compound & method & work function [eV] \\
\hline
Ta (thermionic) & experiment & 4.2 \\